By experiment, one obtains for KAl3Si3O10(OH)2 (muscovite, treated as hexagonal) an elastic constant C11 of 178 GPa.